- CaCeF6 (hexagonal): unit cell (lab-measured) a = 6.9 Å, c = 7.09 Å
- Sr1.2872NiO3 (modulated composite structure with two c repeats): unit cell (lab-measured) a = 9.518 Å
- CuGaO2 (delafossite): unit cell (lab-measured) a = 2.98 Å
- LiH3(SeO3)2: unit cell (lab-measured) a = 6.258 Å, b = 7.886 Å, c = 5.433 Å
- NiS2 (Pa-3, powder, pyrite type, annealed at 900 C and quenched): unit cell (lab-measured) a = 5.688 Å
- Ga4Nd9 (I4/m, Ga4Sm9 type): unit cell (lab-measured) a = 12.001 Å, c = 5.121 Å
- Pd1.1Te (P63/mmc, NiAs type (B8_1)): unit cell (lab-measured) a = 4.152 Å, c = 5.671 Å
- La0.667Sr0.333MnO3 (bulk, pseudocubic cell): unit cell (lab-measured) a = 3.87 Å
- Te6O11Cl2 (monoclinic, unique axis c, gamma 120.19 deg): unit cell (lab-measured) a = 6.844 Å, b = 6.8 Å, c = 15.227 Å
- Na2SO4 (thenardite): unit cell (lab-measured) a = 5.862 Å, b = 12.303 Å, c = 9.819 Å
- La3Cu2VO9 (hexagonal): unit cell (lab-measured) a = 14.442 Å, c = 10.685 Å
- CaAl2 (Fd-3m, MgCu2 type): unit cell (lab-measured) a = 8.035 Å
- SiC (87R): unit cell (lab-measured) a = 3.073 Å, c = 218.657 Å
- Tb2S3 (α (orthorhombic)): unit cell (lab-measured) a = 7.303 Å, c = 3.901 Å
- KAgF4 (I4/mcm, powder, KBrF4 type): unit cell (lab-measured) a = 5.9 Å, c = 11.15 Å
- NaAlSi2O6(H2O) (S6_1 type): unit cell (lab-measured) a = 13.68 Å